Reported measurements

Hf | lab-measured | work function 3.6 eV